Experimental results

formula	elastic constant C44 (experimental) [GPa]
Ge (300 K)	68
Cs (Im-3m, bcc, 4.2 K)	1.6
NH4Cl (solid, 290 K)	9.03
NH4Br (solid, 240 K)	7.95
(NH4)2SO4	9.5
FeAl2O4 (hercynite, spinel, 298 K)	133.5
Al	31.6
RbF	9.65
KCl	6.28
Er (P63/mmc, hcp, 298 K)	28.1
Mg2SiO4 (γ, ringwoodite, spinel, 298 K)	126
Gd3Sc2Ga3O12	77.4
Ru (P63/mmc, hcp, 298 K)	180.6
Ag (isothermal, 293 K)	43.7
CaF2 (80 K)	35.62
CsCl (cubic, 298 K)	8.07
ZnSe (F-43m, zinc blende)	39.2
Al (80 K)	31.28
MgSiO3 (enstatite (orthorhombic))	77.6
NaCl (Fm-3m, NaCl structure, adiabatic, 298 K)	12.7
Pd (cubic)	71.7
W (Im-3m, bcc, 298 K)	161
Ge (298 K)	66.66
W (Im-3m, bcc)	163
Li2GeO3 (293 K)	59
Gd (hexagonal, 298 K)	20.8
Rb (Im-3m, bcc)	1.6
Se (trigonal, 298 K)	18.3
KCl0.28Br0.72 (303 K)	5
Ni (298 K)	124
Ba2NaNb5O15 (orthorhombic)	65
Ge (298 K)	67.1